Values from experiment

| formula | unit cell, lab-measured |
|---|---|
| Na2NiFeF7 (orthorhombic weberite) | a = 7.245 Å, b = 10.32 Å, c = 7.458 Å |
| CdS (P63mc, film, wurtzite, nanocrystalline film on silicon nanopillar array, B-doped, B:Cd 0.001 in solution) | a = 4.129 Å, c = 6.752 Å |
| MnZn3 (I-43m, γ-brass) | a = 9.12 Å |
| SmCu2Si2 (I4/mmm, powder, ThCr2Si2 type, 300 K) | a = 4.027 Å, c = 9.942 Å |
| Hg0.75Re0.25Sr2Ca2Cu3O8 (Hg-1223, as prepared, orthorhombic, averaged in-plane subcell parameter) | a = 3.822 Å |
| HoBa2Cu3O7 (ceramic, orthorhombic YBa2Cu3O7 type) | a = 3.82 Å, b = 3.89 Å, c = 11.66 Å |
| Nb3Ge0.9Te6 (orthorhombic, Ge content approximate (x about 0.9)) | c = 11.524 Å |
| Ba5MnGa2F18 (tetragonal) | a = 20.515 Å, c = 15.403 Å |
| Ag2HgI4 (F-43m, zincblende, high-temperature form, cations randomly distributed) | a = 6.38 Å |
| Ti (powder) | a = 2.954 Å, c = 4.692 Å |
| TiTe2 (P-3m1, CdI2 type) | c = 6.493 Å |
| SmFe10Mo2 (I4/mmm, ThMn12 type) | a = 8.59 Å, c = 4.804 Å |
| La0.90Sr0.10FeO3 (powder) | a = 5.552 Å, b = 7.844 Å, c = 5.551 Å |
| FeSb2O4 (P42/mbc, schafarzikite) | a = 8.59 Å, c = 5.92 Å |
| Ca10(PO4)6Cl2 (apatite) | c = 6.763 Å |
| PrCo2B2 (I4/mmm, 298 K) | a = 3.599 Å |